{"formula": "CdTe (acceptor, Sb on Te site, for Sb)", "source": "measured", "defect level above the valence band [eV]": 0.29}
{"formula": "Ge (double acceptor, second ionization, for Co)", "source": "measured", "defect level above the valence band [eV]": 0.43}
{"formula": "GaAs (hole trap activation energy, Fe-diffused VPE material, for Fe)", "source": "measured", "defect level above the valence band [eV]": 0.59}
{"formula": "Ge (acceptor, for Zn)", "source": "measured", "defect level above the valence band [eV]": 0.031}
{"formula": "Si (hole trap, for FeV2 complex (Fe + divacancy))", "source": "measured", "defect level above the valence band [eV]": 0.29}
{"formula": "GaAs (F-43m, zincblende, acceptor, for Si)", "source": "measured", "defect level above the valence band [eV]": 0.03}
{"formula": "Ga2O3 (β, acceptor, peak specific to Mg doping, approximate, for Mg)", "source": "measured", "defect level above the valence band [eV]": 1.05}
{"formula": "GaP (Cu-associated level, for Cu)", "source": "measured", "defect level above the valence band [eV]": 0.39}
{"formula": "Ge (deep level of multiply occupiable impurity, for Fe)", "source": "measured", "defect level above the valence band [eV]": 0.34}
{"formula": "GaP (F-43m, acceptor, for Cd)", "source": "measured", "defect level above the valence band [eV]": 0.102}
{"formula": "Si (donor, p-type, for Pt)", "source": "measured", "defect level above the valence band [eV]": 0.32}
{"formula": "Ge (acceptor, for Al)", "source": "measured", "defect level above the valence band [eV]": 0.0102}
{"formula": "Ge (substitutional triple acceptor, (0/-) level, for Cu)", "source": "measured", "defect level above the valence band [eV]": 0.043}
{"formula": "Ge (for Zn)", "source": "measured", "defect level above the valence band [eV]": 0.0333}
{"formula": "Si (double acceptor level when unoccupied, optical threshold, for Zn)", "source": "measured", "defect level above the valence band [eV]": 0.58}
{"formula": "Ge (acceptor, for Cr, 300 K)", "source": "measured", "defect level above the valence band [eV]": 0.12}
{"formula": "InP (F-43m, acceptor, for Hg)", "source": "measured", "defect level above the valence band [eV]": 0.098}
{"formula": "GaN (acceptor, Mg on Ga site, for Mg)", "source": "measured", "defect level above the valence band [eV]": 0.16}
{"formula": "Si (acceptor, 0/- transition, thermal activation energy, for CuH2 complex)", "source": "measured", "defect level above the valence band [eV]": 0.27}
{"formula": "GaAs (double donor, lower of two levels, for EL2 defect (As antisite complex))", "source": "measured", "defect level above the valence band [eV]": 0.52}
{"formula": "AlN (polycrystal, acceptor, (-/0) transition, Al site, for Fe)", "source": "measured", "defect level above the valence band [eV]": 3}
{"formula": "ZnSe (acceptor, Zn site, for Cu)", "source": "measured", "defect level above the valence band [eV]": 0.6}
{"formula": "SiC (acceptor, simplified-model analysis, for Be)", "source": "measured", "defect level above the valence band [eV]": 0.42}
{"formula": "GaAs (acceptor, substitutional Ga site, for Cu)", "source": "measured", "defect level above the valence band [eV]": 0.15}